| Material | Eg (eV) |
|---|---|
| chromium trichloride | 3.0 |
| chromium silicon tritelluride (CrSiTe3) | 0.4 |